Experimental results

compound, source, formation enthalpy [kJ/mol]
"Na0.676Ca0.657Al1.99Si3.01O10(H2O)2.647 (mesolite, 298 K)", experimental, -5961.2
"KOH (monoclinic, 298.15 K)", experimental, -424.7
"C60 (fullerene C60, 298 K)", experimental, 2327
Na2SO4 (298 K), experimental, -1384
YCl3, experimental, -975
MgOMgCl2 (298 K), experimental, -1306.8
"S (monoclinic, relative to orthorhombic sulfur, 298 K)", experimental, 0.3
"FeS2 (Pa-3, pyrite, 298 K)", experimental, -178.24
"SiO2 (α-cristobalite, 298 K)", experimental, -906
"Fe4.60Ni4.54S8 (pentlandite, 298 K)", experimental, -837.4
In2Te3 (298.15 K), experimental, -191.6
Li2S, experimental, -445.6
"CF1.125 ((CF)n graphite fluoride, 298 K)", experimental, -195.73
"LiCl (Fm-3m, rock-salt, 298 K)", experimental, -408.6
K2C2O4 (298 K), experimental, -1346
NaI (298 K), experimental, -289.55